Reported measurements

- Pr0.64Ca0.36Mn0.97Cr0.03O3: magnetic order (experimental) ferromagnetic
- La0.60Y0.07Ca0.33MnO3: magnetic order (experimental) ferromagnetic
- Cr2O3 (4.2 K): magnetic order (experimental) antiferromagnetic
- EuO (slightly nonstoichiometric, oxygen vacancies): magnetic order (experimental) ferromagnetic